Values from experiment

La3Nd11(SiO4)9O3 (P63/m, apatite) by measurement -> unit cell a = 9.638 Å, c = 21.35 Å